{"formula": "H2O (ice)", "source": "experimental", "linear thermal expansion coefficient [10⁻⁶/K]": 50}
{"formula": "MoSi2 (polycrystal, hot-pressed, about 3.5% porosity, 298 to 1773 K)", "source": "experimental", "linear thermal expansion coefficient [10⁻⁶/K]": 9.2}
{"formula": "CsBSi5O12 (powder, CAS zeolite type, orthorhombic, along b, 293 K)", "source": "experimental", "linear thermal expansion coefficient [10⁻⁶/K]": -1}
{"formula": "LiTaO3 (along c, 300 K)", "source": "experimental", "linear thermal expansion coefficient [10⁻⁶/K]": 4.2}